Values from experiment

composition & method & defect level above the valence band [meV] \\
\hline
ZnO (acceptor, Li on Zn site, approximate, for Li) & experiment & 300 \\
ZnSe (acceptor, Se site, approximate value, for N) & experiment & 110 \\
Ge (triple acceptor, neutral, substitutional, for Cu) & experiment & 42.8 \\
Ge (acceptor, ground state, for Al) & experiment & 10.8 \\